As measured, Pt3Si (C2/m, α, low-temperature, GePt3 type) is found to have a density of 18 g/cm³.
SrSO4 (Pnma, celestine) was studied experimentally, and its density equals 4 g/cm³.
Ti (Im-3m, bcc (β), 1153 K) was studied experimentally, and its density equals 4.3 g/cm³.
As measured, Si3N4 (ceramic, sintered body) is found to have a density of 3.2 g/cm³.
Sn (Fd-3m, gray tin, diamond type) was studied experimentally, and its density equals 5.8 g/cm³.
MgAlB14 (polycrystal, orthorhombic) was studied experimentally, and its density equals 2.6 g/cm³.
FeCO3 (siderite, specific gravity, natural mineral, 298 K) was studied experimentally, and its density equals 4 g/cm³.
SiC (moissanite, hexagonal) was studied experimentally, and its density equals 3.2 g/cm³.
As measured, NaAlH4 (298 K) is found to have a density of 1.2 g/cm³.
As measured, Se (red, 298 K) is found to have a density of 4.5 g/cm³.
Cd(CN)2 was studied experimentally, and its density equals 2.2 g/cm³.
As measured, Cr3C2 is found to have a density of 6.7 g/cm³.